Experimental results

SnSb (Fm-3m, B1) | lab-measured | density 6.94 g/cm³